Researchers measured Fe3O4 (Fd-3m, spinel, 298 K) and found that its saturation magnetostriction is 40 10⁻⁶.
When NiFe2O4 (typical value) is measured, the saturation magnetostriction is -26 10⁻⁶.
When Fe (relative to demagnetized state, along [100]) is measured, the saturation magnetostriction is 15.3 10⁻⁶.
When Fe86.8Ga13.2 (value is (3/2) lambda100, not lambda100, along [100], 298 K) is measured, the saturation magnetostriction is 210 10⁻⁶.
Researchers measured TbNi0.4Fe1.6 (298 K) and found that its saturation magnetostriction is 1151 10⁻⁶.
Researchers measured CuFe2O4 (spinel, along [111]) and found that its saturation magnetostriction is 4.7 10⁻⁶.
When Ni0.802Fe0.198 (film) is measured, the saturation magnetostriction is -1 10⁻⁶.
Researchers measured Ti0.04Fe2.96O4 (along [100], 173 K) and found that its saturation magnetostriction is -5 10⁻⁶.
When Tb3Fe5O12 (polycrystal, at 5 kOe, 100 K) is measured, the saturation magnetostriction is 240 10⁻⁶.
Researchers measured MgFe2O4 (along [100]) and found that its saturation magnetostriction is -10 10⁻⁶.
Researchers measured Ni (along [100], 77 K) and found that its saturation magnetostriction is -57 10⁻⁶.
Researchers measured Ho3Fe5O12 (garnet, along [111], 298 K) and found that its saturation magnetostriction is -3.4 10⁻⁶.
When Mn0.60Fe2.40O4 (along [111], 293 K) is measured, the saturation magnetostriction is 45 10⁻⁶.
Researchers measured Mn1.04Zn0.22Fe1.82O4 (spinel, along [111]) and found that its saturation magnetostriction is 3 10⁻⁶.
Researchers measured Fe2O3 (hematite, approximate, weakly ferromagnetic state above magnetocrystalline transition, in the basal plane) and found that its saturation magnetostriction is 8 10⁻⁶.
Researchers measured Fe81Ga19 (polycrystal, bulk, nearly random grains) and found that its saturation magnetostriction is 50 10⁻⁶.